Measured properties

Experiments find that PbS (at 540 nm, galena) has a reflectance of 42 %.
Experiment gives Co3S4 (Fd-3m, at 400 nm, linnaeite) a reflectance of 44 %.
Experiment gives CaMn2O4 (at 546 nm, marokite, minimum of anisotropic reflectance, polished section) a reflectance of 16 %.
Experiments find that Au (at 546 nm, native gold, natural mineral, may contain some Ag, in air) has a reflectance of 77 %.
Experiments find that Pb5Sb4S11 (at 400 nm, boulangerite, mean over grains, unpolarised light, natural mineral) has a reflectance of 42 %.
Experiment gives Cu (at 9000 nm, commercially pure, normal incidence) a reflectance of 98 %.